Measured properties

| formula | density [g/cm³], lab-measured |
|---|---|
| SrSnO3 (powder, orthorhombic) | 6.6 |
| NiSe (hexagonal, 298 K) | 7.2 |